When VN is measured, the density is 6.04 g/cm³.
When Li2In2SiSe6 (monoclinic, from X-ray cell) is measured, the density is 4.489 g/cm³.
When Fe3C (Pnma, cementite, orthorhombic, from 0-73 GPa compression fit, 300 K) is measured, the density is 7.7 g/cm³.
Researchers measured Zn(OH)2 (P-3m1, powder, CdI2 type (C6), high-pressure form, synthesised above 120 kbar at 400 C) and found that its density is 4 g/cm³.
Researchers measured Fe0.513Co0.487 (nominal 50% Co by weight) and found that its density is 8.3 g/cm³.
When MgTiO3 (hexagonal, 298 K) is measured, the density is 3.85 g/cm³.
When C2N2(CH2) (defect-wurtzite) is measured, the density is 3.16 g/cm³.
When TiO2 is measured, the density is 4.07 g/cm³.